Values from experiment

FeCo2O4 (spinel) | lab-measured | magnetic order ferrimagnetic
Fe0.704Pd0.296 (polycrystal, as-spun ribbon, fct martensite and fcc austenite coexisting) | lab-measured | magnetic order ferromagnetic
Ti0.8Co0.2O2 (monolayer, exfoliated titania nanosheets, at room temperature, 298 K) | lab-measured | magnetic order ferromagnetic
TlCr5Te7.8 | lab-measured | magnetic order ferromagnetic
FeGe2 | lab-measured | magnetic order antiferromagnetic
NpFe2 (Fd-3m, C15 Laves (MgCu2 type)) | lab-measured | magnetic order ferromagnetic
Fe2VO4 (Fd-3m, spinel, canted spins below 275 K) | lab-measured | magnetic order ferrimagnetic
Nd (P63/mmc, dhcp, sinusoidally modulated) | lab-measured | magnetic order antiferromagnetic
GdCo2B2 | lab-measured | magnetic order antiferromagnetic
Cu2MnAl (Heusler, ordered) | lab-measured | magnetic order ferromagnetic
LaFeAsO (polycrystal, 100 K) | lab-measured | magnetic order antiferromagnetic
Tb3Co11B4 (P6/mmm) | lab-measured | magnetic order ferrimagnetic
MnCoGe (Pnma, TiNiSi type) | lab-measured | magnetic order ferromagnetic
Ba2Ni2Fe28O46 (X-type hexaferrite) | lab-measured | magnetic order ferrimagnetic
NpS | lab-measured | magnetic order antiferromagnetic
Mn (α) | lab-measured | magnetic order antiferromagnetic
Yb2Sn2O7 (Fd-3m, pyrochlore, splayed ferromagnet) | lab-measured | magnetic order ferromagnetic
Dy (below 87 K) | lab-measured | magnetic order ferromagnetic
MnCO3 (with weak spontaneous magnetization) | lab-measured | magnetic order antiferromagnetic
UNiSi2 (Cmcm, CeNiSi2 type, nearly localized moments) | lab-measured | magnetic order ferromagnetic
MnO2 (MnF2 type, helical spin configuration, incommensurate pitch) | lab-measured | magnetic order antiferromagnetic
Pr2Fe14B (tetragonal) | lab-measured | magnetic order ferromagnetic
TlNiF3 | lab-measured | magnetic order ferrimagnetic
Er2Ti2O7 (pyrochlore) | lab-measured | magnetic order antiferromagnetic